Laboratory data

composition	density (lab-measured) [g/cm³]
Mg(OH)2 (P-3m1, brucite)	2.4
Er2S(SiO4) (orthorhombic, from X-ray lattice parameters)	6.7
Ag2S (argentite, cubic (II), 462 K)	7.1
FeAl2O4 (Fd-3m, spinel, 298 K)	4.3
K6HgSe4 (hexagonal, directly measured density)	3.4
LaF3 (Ce- or Nd-doped)	5.9
Na2CuSi4O10 (P-1, litidionite type, triclinic)	2.9
KClO4 (298 K)	2.5
CoI2 (β, 298 K)	5.5
SN (orthorhombic, sheared phase)	2.3
CeZn11 (I41/amd, powder, BaCd11 type, X-ray density)	7.3
CaAl4Si2O10(OH)2 (margarite, printed as specific gravity)	3.1